Reported measurements

Experiments find that Li2SO4(H2O)1 (monoclinic, 298 K) has a piezoelectric coefficient d23 of -1.83 pC/N. Experiments find that BiB3O6 (converse effect, axis 2 along monoclinic unique axis) has a piezoelectric coefficient d23 of -2.9 pC/N.